| composition | unit cell, experimental |
|---|---|
| CoV2O4 (Fd-3m, spinel) | a = 8.393 Å |
| ScBr3 (R-3, FeCl3 type) | a = 6.643 Å, c = 18.765 Å |
| CuHgSBr (orthorhombic, 298 K) | a = 10.045 Å, b = 18.32 Å, c = 4.128 Å |
| NiAs2 (rammelsbergite) | a = 4.78 Å, b = 5.78 Å, c = 3.53 Å |
| Ni2B (I4/mcm, CuAl2 type (C16)) | a = 4.98 Å, c = 4.24 Å |
| Fe2TiO5 (pseudobrookite) | a = 9.793 Å, b = 3.73 Å, c = 9.976 Å |
| Si (cubic) | a = 5.431 Å |
| LiGa (Fd-3m, NaTl type) | a = 6.19 Å |
| MgSO4(H2O)7 (epsomite) | a = 11.86 Å, b = 11.99 Å, c = 6.85 Å |
| PbBi4Se1.05Te5.95 (trigonal, annealed at 500 C and quenched) | a = 4.373 Å, c = 23.84 Å |
| Sn2P2Se6 (monoclinic) | b = 7.7 Å |
| KAlSi2O6 (leucite, tetragonal) | c = 13.65 Å |
| Na2B4O7(H2O)5 (R-3, trigonal) | a = 11.12 Å, c = 21.2 Å |
| Pb2SiS4 (monoclinic) | b = 6.634 Å |
| LiZn0.5Mn1.5O4 (Fd-3m, spinel) | a = 8.19 Å |
| Ti (P63/mmc, hcp, 298 K) | a = 2.95 Å, c = 4.69 Å |